{"formula": "LiH", "source": "lab-measured", "unit cell": "a = 4.093 Å"}
{"formula": "ThTe3 (ZrSe3 type, monoclinic, sample composition ThTe2.95)", "source": "lab-measured", "unit cell": "a = 6.14 Å, b = 4.31 Å, c = 10.44 Å"}
{"formula": "KMnCl3 (P4mm, tetragonal perovskite, pseudocubic doubled perovskite cell, Z = 8, 298 K)", "source": "lab-measured", "unit cell": "a = 10.024 Å, c = 9.972 Å"}
{"formula": "Nb2C (P63/mmc, hcp)", "source": "lab-measured", "unit cell": "a = 3.112 Å, c = 4.95 Å"}
{"formula": "Na2EuSiSe4 (trigonal)", "source": "lab-measured", "unit cell": "a = 24.398 Å, c = 7.147 Å"}
{"formula": "Ag3Ga (P63/mmc, β, A3, phase stable above about 440 C)", "source": "lab-measured", "unit cell": "a = 2.93 Å, c = 4.75 Å"}
{"formula": "Tl (β, cI2, above 230 °C)", "source": "lab-measured", "unit cell": "a = 3.879 Å"}
{"formula": "Mo2C (hexagonal close-packed)", "source": "lab-measured", "unit cell": "a = 3.004 Å, c = 4.722 Å"}